Measured properties

According to lab measurements, Fe (γ, chemical diffusion, 0-2 at.% Si, for Si, 1479 K) has a diffusion coefficient of 4e-10 cm²/s. According to lab measurements, Al2O3 (crystalline layer regrown from Zn-implanted amorphous layer, 1e16 Zn/cm2, estimated from FWHM increase, for Zn, 1173 K) has a diffusion coefficient of 2.9e-15 cm²/s. According to lab measurements, AgBr (for I, 573 K) has a diffusion coefficient of 8e-12 cm²/s. In the laboratory, Ni0.826Cr0.097Al0.077 (ternary interdiffusion, diagonal term CrCr, Ni as solvent, for Cr, 1373 K) shows a diffusion coefficient of 1.26e-10 cm²/s. According to lab measurements, Ag0.9595Zn0.0405 (for Ag, 1153 K) has a diffusion coefficient of 2.62e-09 cm²/s. In the laboratory, Si (interdiffusion, 1e17 Au per cm3, for Au, 1000 K) shows a diffusion coefficient of 2e-13 cm²/s. According to lab measurements, Fe0.98Co0.02 (1.98% Co, with 2.2 at% C, for C, 1273 K) has a diffusion coefficient of 4.3e-07 cm²/s. According to lab measurements, Ni0.826Cr0.097Al0.077 (ternary interdiffusion, diagonal term CrCr, Ni as solvent, for Cr, 1373 K) has a diffusion coefficient of 1e-10 cm²/s. According to lab measurements, Sn (at 0.91 of melting temperature, for Sn) has a diffusion coefficient of 1e-11 cm²/s. In the laboratory, Ni (measured in Ni-20% Cr alloy wire, for Cr, 1573 K) shows a diffusion coefficient of 6.7e-10 cm²/s. In the laboratory, Pr (α, for Au, along c, 1053 K) shows a diffusion coefficient of 4.6e-06 cm²/s. According to lab measurements, Si (for B, 1273 K) has a diffusion coefficient of 3e-14 cm²/s. According to lab measurements, Si (some tabulated values extrapolated from lower temperatures, for Al, 1473 K) has a diffusion coefficient of 1.5e-11 cm²/s. According to lab measurements, Al (at melting point, for Cu, 933 K) has a diffusion coefficient of 1.95e-08 cm²/s. According to lab measurements, Fe (γ, for W, 1373 K) has a diffusion coefficient of 3.9e-12 cm²/s. In the laboratory, Ta (α, for D, 298 K) shows a diffusion coefficient of 1.4e-06 cm²/s. According to lab measurements, Ni (dilute hydrogen, for H, 438 K) has a diffusion coefficient of 1.05e-07 cm²/s. According to lab measurements, SiO2 (amorphous, film, thermal oxide, approximate, depends on impurity concentration, for Sb, 1373 K) has a diffusion coefficient of 9.9e-17 cm²/s. According to lab measurements, HUO2PO4(H2O)4 (for H, 292 K) has a diffusion coefficient of 3e-07 cm²/s. According to lab measurements, La0.6Sr0.4Co0.8Ni0.2O3 (tracer, oxygen-deficient (3-delta), pO2 70 kPa, for O, 1173 K) has a diffusion coefficient of 4e-07 cm²/s. According to lab measurements, KBr (from oxidised Al film (Al2O3), annealed in air, for Al, 883 K) has a diffusion coefficient of 3.5e-12 cm²/s. In the laboratory, Pb (below 1 at% In, for In, 573 K) shows a diffusion coefficient of 1.1e-09 cm²/s. In the laboratory, La0.5Sr0.5MnO3 (tracer diffusion coefficient D*, for O, 973 K) shows a diffusion coefficient of 2e-15 cm²/s. According to lab measurements, GaAs (F-43m, zincblende, for Hg, 1273 K) has a diffusion coefficient of 5e-14 cm²/s. According to lab measurements, Cu2S (α, for Cu, 603 K) has a diffusion coefficient of 4.6e-06 cm²/s. In the laboratory, NiO (in air, for Ni, 1593 K) shows a diffusion coefficient of 4e-10 cm²/s. According to lab measurements, Al (for Cu, 773 K) has a diffusion coefficient of 5e-10 cm²/s. In the laboratory, Fe (Fm-3m, γ (fcc), for H, 1373 K) shows a diffusion coefficient of 0.00019 cm²/s. According to lab measurements, Fe (apparent diffusion coefficient, for H, 298 K) has a diffusion coefficient of 7e-05 cm²/s. In the laboratory, Nb (α, at 0.09 H/Nb, for H, 473 K) shows a diffusion coefficient of 2e-05 cm²/s. In the laboratory, Fe (γ, for Fe, 1273 K) shows a diffusion coefficient of 3e-12 cm²/s. In the laboratory, Ag (for Cd, 1033 K) shows a diffusion coefficient of 9.5e-10 cm²/s.